Mg3La (Fm-3m, D0_3) was studied experimentally, and its unit cell equals a = 7.478 Å.
Al2SiO5 (andalusite) was studied experimentally, and its unit cell equals a = 7.76 Å, b = 7.9 Å, c = 5.56 Å.
Sr2CrReO6 (I4/mmm, double perovskite) was studied experimentally, and its unit cell equals a = 5.52 Å, c = 7.82 Å.
CaZrO3 (ceramic, orthorhombic, 0.25 mol% SiO2 added) was studied experimentally, and its unit cell equals a = 5.59 Å, b = 5.763 Å, c = 8.015 Å.
CaSiO3 (wollastonite-7T) was studied experimentally, and its unit cell equals a = 54.3 Å, b = 7.3 Å, c = 7.08 Å.
Pd3Nb (I4/mmm, D022) was studied experimentally, and its unit cell equals a = 3.895 Å, c = 7.913 Å.
As measured, Sc6Ni16Si7 (Fm-3m, Mg6Cu16Si7 type) is found to have a unit cell of a = 11.429 Å.
As measured, BPO4 (I-4, low-cristobalite) is found to have a unit cell of c = 6.65 Å.
As measured, La0.975Ce0.025Sr2AlO5 (I4/mcm) is found to have a unit cell of a = 6.886 Å, c = 11.061 Å.
ZnI2 (tetragonal) was studied experimentally, and its unit cell equals c = 11.8 Å.
TmNiIn (P-62m, Fe2P type) was studied experimentally, and its unit cell equals a = 7.426 Å, c = 3.704 Å.
As measured, Ho6NiSi2S14 (hexagonal) is found to have a unit cell of a = 9.729 Å, c = 5.674 Å.